Measured properties

compound	unit cell (experimental)
ZnI2 (P-3m1, CdI2 type)	a = 4.25 Å, c = 6.54 Å
Pa (Im-3m, β, bcc, high-temperature phase)	a = 3.81 Å
LiAl5O8 (spinel)	a = 7.906 Å
MnFe2O4 (Fd-3m, spinel, 298 K)	a = 8.52 Å
NdK2(PO3)5	a = 8.43 Å, b = 11.752 Å, c = 13.272 Å
FeAsO4(H2O)2 (scorodite)	a = 10.28 Å, b = 10 Å, c = 8.9 Å
Zr (α, hcp, 298 K)	a = 3.233 Å, c = 5.147 Å
MgTm2S4 (Fd-3m, spinel)	a = 10.958 Å